[measured] UAl3 (Pm-3m, AuCu3 type, 573 K): unit cell = a = 4.285 Å
[measured] NH4IO3 (III, 353 K): unit cell = a = 6.413 Å, b = 9.156 Å, c = 6.411 Å
[measured] ZnCo2O4 (Fd-3m, spinel): unit cell = a = 8.124 Å
[measured] Fe1.068Te (low-temperature distorted phase, 5 K): unit cell = a = 3.834 Å, b = 3.784 Å, c = 6.257 Å